Laboratory data

| compound | microindentation hardness [GPa], experimental |
|---|---|
| Si (after 60 min ultrasonic irradiation, at surface, 20 cN load, 10 s dwell, 300 K) | 10.2 |
| Ru7B3 (298 K) | 11.1 |